Cadmium chromium selenide is characterized by a band gap of 1.3 eV.

What is the band gap of cadmium tin phosphide? It is 1.17 eV.